compound & method & bond length [Å] \\
\hline
Ba5Si4O12(OH)2 (P4/mnc, Si-O(2), in ring, for Si-O) & experiment & 1.64 \\
Al2SiO5 (P-1, kyanite, for Si-O) & experiment & 1.63 \\
NaAlSi3O8 (P-1, low albite, mean over T1(m) tetrahedron, for Si-O) & experiment & 1.624 \\
Hf6Fe16Si7 (Fm-3m, powder, Mg6Cu16Si7 type, for Hf-Fe) & experiment & 2.75 \\
U3Si (I4/mcm, tetragonal, U(1) site, for U-Si) & experiment & 3.02 \\
S (α (orthorhombic, S8 rings), average within S8 ring, for S-S) & experiment & 2.06 \\
MnP4 (monoclinic 8-layer (8L), average over the six metal-P bonds, for Mn-P) & experiment & 2.282 \\
Pt (Fm-3m, A1 (fcc), for Pt-Pt, 298 K) & experiment & 2.774 \\